{"formula": "Rh (Fm-3m, cubic close packed)", "source": "measured", "density [g/cm³]": 12.5}
{"formula": "Ca4Al2O7(H2O)19 (α1)", "source": "measured", "density [g/cm³]": 1.76}
{"formula": "K (near STP)", "source": "measured", "density [g/cm³]": 0.856}
{"formula": "Be2SiO4 (phenazite, 298 K)", "source": "measured", "density [g/cm³]": 3}
{"formula": "Ag8SiSe6 (directly measured, below X-ray density, 298 K)", "source": "measured", "density [g/cm³]": 6.95}
{"formula": "FeS2 (Pa-3, pyrite, from specific gravity)", "source": "measured", "density [g/cm³]": 5}
{"formula": "Mo2B (I4/mcm, CuAl2 type)", "source": "measured", "density [g/cm³]": 9.1}
{"formula": "Cd3N2 (anti-Mn2O3 type)", "source": "measured", "density [g/cm³]": 7.67}
{"formula": "TlLa5S8 (I-43d, Th3P4 type)", "source": "measured", "density [g/cm³]": 5.63}
{"formula": "CaB3O4(OH)3(H2O) (P21/c, colemanite, 298 K)", "source": "measured", "density [g/cm³]": 2.4194}
{"formula": "Pb4S3I2 (polycrystal, orthorhombic high-pressure phase, calculated from lattice parameters)", "source": "measured", "density [g/cm³]": 7.564}
{"formula": "CaAl2Si2O8 (anorthite (triclinic, ordered), mineral, under 10% albite, 293 K)", "source": "measured", "density [g/cm³]": 2.77}
{"formula": "Nb (given as specific gravity, 293 K)", "source": "measured", "density [g/cm³]": 8.6}
{"formula": "Na3Fe(PO4)(CO3) (P21/m, bonshtedtite)", "source": "measured", "density [g/cm³]": 2.95}
{"formula": "PbCrO4 (specific gravity 60/60 F, 289 K)", "source": "measured", "density [g/cm³]": 6.12}
{"formula": "CaSiO3 (wollastonite)", "source": "measured", "density [g/cm³]": 2.8}